Measured properties

According to lab measurements, U (γ) has a superconducting temperature of 2.1 K. In the laboratory, Tl2Ba2Ca2Cu3O10 (Tl-2223, oxygen-deficient by unstated delta) shows a superconducting temperature of 128 K. In the laboratory, Mo (amorphous, film, evaporated at 77 K in trace N2) shows a superconducting temperature of 8.5 K. According to lab measurements, Sn0.95In0.05 (mean free path 37.5 nm) has a superconducting temperature of 3.69 K. In the laboratory, HfMoNbTiZr (polycrystal, as-cast, onset of ZFC-FC difference) shows a superconducting temperature of 4.8 K. In the laboratory, Pb shows a superconducting temperature of 7.23 K. According to lab measurements, Sr2RuO4 (slightly underdoped, oxygen-deficient Sr2RuO(4-y)) has a superconducting temperature of 0.9 K. In the laboratory, B4Ru4Y shows a superconducting temperature of 1.4 K. According to lab measurements, Bi2Sr2Ca2Cu3O10 has a superconducting temperature of 115 K. In the laboratory, UCo (CsCl type) shows a superconducting temperature of 1.7 K. In the laboratory, TmRh4B4 shows a superconducting temperature of 9.9 K. According to lab measurements, CeCoIn5 (tetragonal) has a superconducting temperature of 2.3 K. According to lab measurements, Ba(Fe0.92Co0.08)2As2 has a superconducting temperature of 23 K. In the laboratory, YBa2Cu3O6.6 (film, zero resistance, 40 nm film on YSZ, vacuum annealed, oxygen content estimated from XRD) shows a superconducting temperature of 54 K. According to lab measurements, MgB2 (P6/mmm, film, AlB2 type, approximate, maximum, HPCVD film) has a superconducting temperature of 41 K. In the laboratory, LiTi2O4 (Fd-3m, spinel, approximate value) shows a superconducting temperature of 12 K. In the laboratory, CuRh2S4 (Fd-3m, spinel, approximate) shows a superconducting temperature of 5 K. According to lab measurements, Nd1.85Ce0.15CuO4 has a superconducting temperature of 20 K. According to lab measurements, GaV3 has a superconducting temperature of 16.8 K. In the laboratory, BaPb0.75Bi0.25O3 (distorted perovskite) shows a superconducting temperature of 13 K. In the laboratory, Ga (Ga type) shows a superconducting temperature of 1.0833 K. According to lab measurements, TlBaSrCaCu2O7 (P4/mmm, ceramic, Tl-1212, zero resistance) has a superconducting temperature of 88 K. In the laboratory, Ta34Nb33Hf8Zr14Ti11 (Im-3m, bcc) shows a superconducting temperature of 7.2 K. According to lab measurements, Rh0.86Si1.04Th (I41md, LaPtSi type) has a superconducting temperature of 6.45 K.